Q: What linear thermal expansion coefficient has been measured for Li2B4O7 (along c)?
A: 3.74 10⁻⁶/K.

Q: What linear thermal expansion coefficient has been measured for SrMo0.9Fe0.1O3 (perovskite, oxygen-deficient, in 5% H2-N2, 573 to 1123 K)?
A: 12.8 10⁻⁶/K.

Task: give the experimental result for Cu (mean from room temperature to between 100 and 390 C).
Answer: linear thermal expansion coefficient 17.6 10⁻⁶/K

Task: give the experimental result for GaAs (substrate, typical value).
Answer: linear thermal expansion coefficient 6.5 10⁻⁶/K

Task: give the experimental result for Ca (273 K).
Answer: linear thermal expansion coefficient 23 10⁻⁶/K

Task: give the experimental result for Sn (tetragonal, along a, 293 K).
Answer: linear thermal expansion coefficient 15.5 10⁻⁶/K

Task: give the experimental result for H2O (ice, near room temperature as listed, below melting, 273 K).
Answer: linear thermal expansion coefficient 50 10⁻⁶/K

Task: give the experimental result for Au (room temperature or 0-100 C mean).
Answer: linear thermal expansion coefficient 14.3 10⁻⁶/K